Values from experiment

composition, source, bulk modulus [GPa]
"KTaO3 (cubic perovskite, adiabatic)", experimental, 235
"KF (isothermal, 298 K)", experimental, 30.22
"KCa2Nb3O10 (powder, orthorhombic layered perovskite, nonhydrostatic compression)", experimental, 68.5
"RbAl(SO4)2(H2O)12 (alum, from single-crystal elastic constants, 298 K)", experimental, 15.3
Ho (hexagonal), experimental, 40.2
"BaFe1.95Cr0.05As2 (I4/mmm, ThCr2Si2 type tetragonal, 298 K)", experimental, 57.4
"Pd (isothermal, 298 K)", experimental, 180.8
"LiF (Fm-3m, NaCl structure, Murnaghan fit to 45 kbar)", experimental, 62.79
"Mg2SiO4 (Fd-3m, ringwoodite, adiabatic, 298 K)", experimental, 185
"B (β, fit to 31 GPa)", experimental, 201
"SiO2 (amorphous, glass, isothermal)", experimental, 36.5
"HfW2O8 (α, 298 K)", experimental, 69